composition	bond length (measured) [Å]
Ga (for Ga-Ga, 298 K)	2.5
P3N3F6 (Pnma, cyclic trimer, orthorhombic, average, molecular crystal, for P-N)	1.6
Y0.8Pr0.2Ba2Cu3O7 (orthorhombic, Y-O(2) bond, shared Y/Pr site, for Y-O)	2.4
FeZrF6 (trigonal, average Zr-F, six-coordinate Zr, for Zr-F)	2
NbSe3 (monoclinic, Se-Se pair in column I, for Se-Se)	2.5
RbBF4 (baryte type, mean of 12 distances, for Rb-F)	3.1
Ca5Si6O16(OH)2(H2O)7 (14 A tobermorite, MDO2 polytype, average over silicate tetrahedra, refined structure, for Si-O)	1.6
InAs (for In-As)	2.6
Cu2P4O12 (mean over all PO4 tetrahedra, for P-O)	1.5
(ClF2)(SbF6) (average within the cation, for Cl-F)	1.6
Zr0.76Y0.24O1.88 (cubic, for Y-O)	2.3
Sm0.75Y0.25S (Fm-3m, rock salt, for Y-S, 300 K)	2.8